Experimental results

Experiments find that NaClO3 (cubic, along [100], 298 K) has a transverse speed of sound of 2.17 km/s. Experiment gives W a transverse speed of sound of 2.87 km/s.